| formula | elastic constant C44 [GPa], measured |
|---|---|
| H2O (ice I, 270 K) | 2.96 |
| Si | 79.5 |
| LiCl (Fm-3m, NaCl structure, adiabatic, 298 K) | 24.6 |
| Pb0.965Tl0.035 (77 K) | 17.73 |
| Rb (78 K) | 1.98 |
| Zr (P63/mmc, α (hcp), adiabatic, 298 K) | 32.14 |
| Cu0.9829Ge0.0171 | 75 |
| RbBr (adiabatic, 298 K) | 3.9 |
| Nb (298 K) | 29.3 |
| Gd3Ga5O12 (Ia-3d, garnet) | 90.42 |
| Nb3Sn (24.5 at.% Sn, 300 K) | 39.6 |
| LiF (Fm-3m, rocksalt, low-temperature limit) | 65 |